Laboratory data

compound & method & unit cell \\
\hline
Zn(NCS)2 (β, triclinic cell) & experiment & a = 7.794 Å, b = 10.803 Å, c = 7.709 Å \\
Ba2NaNb5O15 (orthorhombic, 298 K) & experiment & a = 17.592 Å, b = 17.626 Å \\
CuInS1.5Se0.5 (film, chalcopyrite, sphalerite subcell, spray-pyrolysed) & experiment & a = 5.61 Å \\
KBaB5O9 & experiment & a = 6.717 Å, b = 8.272 Å, c = 14.262 Å \\